- Sn (4d5/2, for Sn): core-level binding energy (measured) 24 eV
- BaCO3 (5p3/2, C1s at 285.0 eV, for Ba): core-level binding energy (measured) 14.1 eV
- Ni2O3 (Ni 2p3/2, component in nanocrystalline NiO film, for Ni): core-level binding energy (measured) 855.7 eV
- CaF2 (1s, for F): core-level binding energy (measured) 685 eV
- LiNi0.79Co0.1Mn0.1Cr0.01O2 (R-3m, powder, α-NaFeO2 type, 2p3/2, fitted Ni2+ component, C 1s at 284.6 eV, for Ni): core-level binding energy (measured) 853.9 eV
- Al2Si2O5(OH)4 (kaolinite, 1s, for O): core-level binding energy (measured) 531.9 eV
- CdF2 (3d5/2, for Cd): core-level binding energy (measured) 405.6 eV
- Ni0.5Mg0.5Fe2O4 (spinel, 2p1/2, for Fe): core-level binding energy (measured) 726.4 eV
- LiI (3d5/2, for I): core-level binding energy (measured) 619.7 eV
- CuO (film, 2p3/2, layer on TiO2 nanorods annealed at 400 C, for Cu): core-level binding energy (measured) 933.3 eV
- Te (4d5/2, relative to valence band top, for Te): core-level binding energy (measured) 40.5 eV
- KI (4d5/2, for I): core-level binding energy (measured) 50.3 eV
- Bi (O4 (5d3/2), for Bi): core-level binding energy (measured) 27 eV
- Ta (4d5/2, for Ta): core-level binding energy (measured) 227 eV
- Ag0.33V2O5 (powder, 3d3/2, fitted component in mixture with V2O5, for Ag): core-level binding energy (measured) 373.6 eV
- Li2CO3 (1s, for Li): core-level binding energy (measured) 55 eV
- K3Co(CN)6 (2p1/2, for Co): core-level binding energy (measured) 797 eV
- Ga (L1 (2s), for Ga): core-level binding energy (measured) 1298 eV
- SiO2 (amorphous, O 1s, as-received surface, for O): core-level binding energy (measured) 533.1 eV
- SiC (F-43m, (111) face, 3C, Si 2p, relative to valence band maximum, not Fermi level, for Si): core-level binding energy (measured) 99.3 eV
- Cu3BiS3 (film, wittichenite, 2p3/2, sputter-cleaned surface, C 1s at 285.0 eV, for S): core-level binding energy (measured) 161.47 eV
- Cs (4p3/2, for Cs): core-level binding energy (measured) 161.3 eV
- Tb (4s, for Tb): core-level binding energy (measured) 398 eV
- V (M2,3 (3p), for V): core-level binding energy (measured) 38 eV